IrMn3 is a metallic conductor, and has no forbidden gap. Another example is YMn2O5, with a forbidden gap of approximately 1.21 eV.